compound & method & density [g/cm³] \\
\hline
W0.802Re0.198 (293 K) & experiment & 19.5 \\
Ti (polycrystal, drawn wire) & experiment & 4.51 \\
Zn(ClO4)2(H2O)6 (hexagonal) & experiment & 2.252 \\
Ba2InSbTe5 (orthorhombic, calculated from X-ray cell, 153 K) & experiment & 6 \\
Fe2O3 (hematite, natural, 298 K) & experiment & 5.143 \\
BaSO4 (Pnma, barite, given as specific gravity) & experiment & 4.5 \\
Pr3Si1.25Se7 (hexagonal) & experiment & 5.7899 \\
Al (printed as specific gravity) & experiment & 2.6989 \\
Ni & experiment & 8.87 \\
Na4Si24 & experiment & 2.395 \\
Ba3Al2As4 (orthorhombic, from X-ray cell, 200 K) & experiment & 4.909 \\
Pd (220 K) & experiment & 12.049 \\